Experimental results

compound	bond length (experimental) [Å]
AuCl3 (bridging Au(III)-Cl in Au2Cl6 units, for Au-Cl)	2.3
Pt(NH3)2Cl2 (trans, mean metal-ammonia distance, for Pt-N)	2
C (graphite, for C-C, in the basal plane)	1.4
K2UF6 (for U-F)	2.3
CsAu(NH3) (for Au-Au)	3
Ba (for Ba-Ba, 298 K)	4.3
CaCO3 (R-3c, calcite, for C-O)	1.3
Cd (for Cd-Cd)	3
Pd0.75Si0.25 (amorphous, film, average, from first main peak of pair distribution function, for Pd-Pd)	2.8
GeTe (R3m, rhombohedral, short bonds of 3+3 coordination, for Ge-Te)	2.8
Ne (solid, for Ne-Ne)	3.2
Np (α, orthorhombic, for Np-Np, 293 K)	2.6